ZrC by measurement -> formation enthalpy -47.8 kcal/mol
TiCl3 by measurement -> formation enthalpy -170 kcal/mol
UO2 (298 K) by measurement -> formation enthalpy -270 kcal/mol
TiO (α, 298 K) by measurement -> formation enthalpy -123.9 kcal/mol
Ba(NH2)2 (298 K) by measurement -> formation enthalpy -78.9 kcal/mol
NaBH4 (298 K) by measurement -> formation enthalpy -45.53 kcal/mol
PtBr2 (298 K) by measurement -> formation enthalpy -23 kcal/mol
Nb2O5 (high temp. form, 298 K) by measurement -> formation enthalpy -454 kcal/mol
CdAl2O4 (298 K) by measurement -> formation enthalpy -458.8 kcal/mol
YI3 (298 K) by measurement -> formation enthalpy -137 kcal/mol
TaSi2 (P6222, C40) by measurement -> formation enthalpy -28 kcal/mol
CeS (Fm-3m, NaCl type) by measurement -> formation enthalpy -117.9 kcal/mol
Sn (II) by measurement -> formation enthalpy -0.5 kcal/mol
CaSiO3 (β (wollastonite), 298 K) by measurement -> formation enthalpy -378.6 kcal/mol
CrO3 (298 K) by measurement -> formation enthalpy -137 kcal/mol
U3O8 (298 K) by measurement -> formation enthalpy -845 kcal/mol
Cs2O3 by measurement -> formation enthalpy -126 kcal/mol
Tb2(CO3)3 (298 K) by measurement -> formation enthalpy -795.7 kcal/mol
IrS3 (298 K) by measurement -> formation enthalpy -26.3 kcal/mol
Ba(CN)2 (298 K) by measurement -> formation enthalpy -47.9 kcal/mol
PrO1.80 (bcc, 298 K) by measurement -> formation enthalpy -227.6 kcal/mol
UBi2 (P4/nmm, Cu2Sb type, 298 K) by measurement -> formation enthalpy -26.3 kcal/mol
HgO (montroydite, red form) by measurement -> formation enthalpy -21.7 kcal/mol
Mn3N (298 K) by measurement -> formation enthalpy -31.2 kcal/mol
Cr2N (298 K) by measurement -> formation enthalpy -23.4 kcal/mol
Ba(CNO)2 (cyanate, 298 K) by measurement -> formation enthalpy -209.9 kcal/mol
Sr3UO6 (298 K) by measurement -> formation enthalpy -760.2 kcal/mol
Pr2(CO3)3 (298 K) by measurement -> formation enthalpy -768 kcal/mol
ThS1.03 (298 K) by measurement -> formation enthalpy -95.5 kcal/mol
CuCNO (fulminate) by measurement -> formation enthalpy 26.3 kcal/mol
Ce2O3 (298 K) by measurement -> formation enthalpy -445 kcal/mol
Eu2O3 (298 K) by measurement -> formation enthalpy -393.9 kcal/mol